- Lu (hcp, low H concentration (alpha-phase), both D_c and D_a, for H): activation energy of diffusion (experimental) 0.58 eV
- TiO2 (P42/mnm, rutile, volume diffusion, for O): activation energy of diffusion (experimental) 2.6 eV